Laboratory data

Measurements on Cu17.6Fe17.6S32 (I-43m, talnakhite) yield a Debye temperature of 230 K.

By experiment, one obtains for Mo (Debye fit near T = 0.3 theta, calorimetric) a Debye temperature of 375 K.

By experiment, one obtains for Pb (fcc) a Debye temperature of 88 K.

Measurements on Mo0.221Re0.222Ru0.278Pd0.102Pt0.183 (P63/mmc, hcp, calorimetric) yield a Debye temperature of 398 K.

By experiment, one obtains for Cs (approximate value) a Debye temperature of 45 K.

Measurements on Hg (solid, calorimetric) yield a Debye temperature of 90 K.

Measurements on Rh yield a Debye temperature of 512 K.

Measurements on V (from low-temperature T^3 heat capacity, calorimetric) yield a Debye temperature of 380 K.

Measurements on Tl (Debye fit where heat capacity is half the Dulong-Petit value, calorimetric) yield a Debye temperature of 96 K.

By experiment, one obtains for La0.875Sr0.125MnO3 (calorimetric) a Debye temperature of 360 K.

Measurements on NaCl (room temperature fit, calorimetric, 298 K) yield a Debye temperature of 281 K.

By experiment, one obtains for B (limit T to 0 K, calorimetric) a Debye temperature of 1480 K.

By experiment, one obtains for Nb0.6Mo0.4 (bcc) a Debye temperature of 371 K.

Measurements on MgO (Fm-3m, rock salt, Hill average of single-crystal constants, elastic, 298 K) yield a Debye temperature of 942.3 K.

Measurements on Rh (low-temperature limit, calorimetric, 0 K) yield a Debye temperature of 480 K.

By experiment, one obtains for Ga (from liquid-helium-range heat capacity, calorimetric) a Debye temperature of 320 K.